InP (cubic) | experimental | zone-centre LO phonon 10 THz
BP | experimental | zone-centre LO phonon 25 THz
CdSe | experimental | zone-centre LO phonon 6.5 THz
GaP | experimental | zone-centre LO phonon 12 THz